{"formula": "Si3N4 (ceramic, commercial sintered ceramic, 298 to 1273 K)", "source": "lab-measured", "linear thermal expansion coefficient [10⁻⁶/K]": 3.4}
{"formula": "Al2O3 (ceramic, substrate ceramic)", "source": "lab-measured", "linear thermal expansion coefficient [10⁻⁶/K]": 7.3}
{"formula": "Rh (Fm-3m, fcc)", "source": "lab-measured", "linear thermal expansion coefficient [10⁻⁶/K]": 8.4}
{"formula": "Si (rounded guide value)", "source": "lab-measured", "linear thermal expansion coefficient [10⁻⁶/K]": 2.6}